Laboratory data

- InSb (6e+15 carriers per cm³, I, 300 K): static permittivity (measured) 18
- HfO2 (film, 20.2 nm O2/He plasma-deposited film on untreated Si, annealed 600 C, includes any interfacial layer): static permittivity (measured) 15